Reported measurements

## Cu9S5 (at 400 nm, digenite, mean over natural samples, polished section, unpolarised)
Lab-measured results
reflectance: 28.5 %

## Sb2S3 (at 420 nm, stibnite, maximum)
Lab-measured results
reflectance: 54 %